Experimental results

Co2MnSi (Fm-3m, L21) was studied experimentally, and its saturation magnetisation equals 1.256 T.
Co79.7P20.3 (amorphous, electrodeposited, low-temperature limit) was studied experimentally, and its saturation magnetisation equals 1.13 T.
Ni0.812Cu0.188 (298 K) was studied experimentally, and its saturation magnetisation equals 0.345 T.
LuFeO3 (orthoferrite, weak net moment of canted antiferromagnet) was studied experimentally, and its saturation magnetisation equals 0.0119 T.
FePd (P4/mmm, L1_0, 298 K) was studied experimentally, and its saturation magnetisation equals 1.37 T.
As measured, Fe80B20 (amorphous, film) is found to have a saturation magnetisation of 1.5 T.
As measured, YFe10.5V1.5N (I4/mmm, ThMn12 type, 298 K) is found to have a saturation magnetisation of 1.31 T.
Y1.57Eu0.78Tm0.65Ga1.05Fe3.95O12 (film, garnet, non-implanted, 6.2 micron thick) was studied experimentally, and its saturation magnetisation equals 0.02 T.
As measured, Fe (bcc, commercially pure iron) is found to have a saturation magnetisation of 2.15 T.
Co0.7Ni0.3 (Fm-3m, fcc) was studied experimentally, and its saturation magnetisation equals 1.495 T.
Ba3Cu2Fe24O41 (Z-type, 298 K) was studied experimentally, and its saturation magnetisation equals 0.31 T.
As measured, Fe94.2Si5.8 (crystalline alloy, saturation polarisation) is found to have a saturation magnetisation of 2.03 T.
GdFe2 (amorphous) was studied experimentally, and its saturation magnetisation equals 0.39 T.
As measured, MnFe2O4 (spinel, 0 K) is found to have a saturation magnetisation of 0.7 T.
As measured, Sm2Fe17N3 (rhombohedral) is found to have a saturation magnetisation of 1.55 T.
Co49Fe49V2 was studied experimentally, and its saturation magnetisation equals 2.3 T.
As measured, Gd2Fe14C (powder, 300 K) is found to have a saturation magnetisation of 0.73 T.
Y3Fe4.98Si0.02O12 (garnet, 293 K) was studied experimentally, and its saturation magnetisation equals 0.175 T.
As measured, Y2.31Eu0.65Tb0.04Ga1.15Fe3.85O12 (film, nominal composition, epitaxial garnet film) is found to have a saturation magnetisation of 0.0179 T.
Ni0.81Fe0.19 (film, electroplated) was studied experimentally, and its saturation magnetisation equals 1 T.
CrO2 (P42/mnm, rutile, 298 K) was studied experimentally, and its saturation magnetisation equals 0.56 T.
As measured, Sm2Fe17N2.5 (298 K) is found to have a saturation magnetisation of 1.55 T.
Co78B22 (amorphous, film, sputtered, 298 K) was studied experimentally, and its saturation magnetisation equals 1.05 T.
As measured, Co77Cr12Zr11 (amorphous, 298 K) is found to have a saturation magnetisation of 0.54 T.